Measured properties

Task: give the experimental result for Y2O3 (colorless sample, 293 K).
Answer: thermal conductivity 12.5 W/(m K)